Laboratory data

In the laboratory, SiO2 (along a, 300 K) shows a thermal conductivity of 6.2 W/(m K).